composition	microindentation hardness (experimental) [kgf/mm²]
Ge (approximate value)	992
Al0.474Mg0.526 (polycrystal, γ, 50 g load)	226
TaC (50-100 g load)	1600
MoSi2 (I4/mmm, tetragonal, 50 g load)	1200
NdS ((100) face, 50 g load, cleavage plane)	220
LaB6 (cubic)	2770
TaB2 (load 30 g)	2500
ZrC (Fm-3m, B1, 50 g load)	2560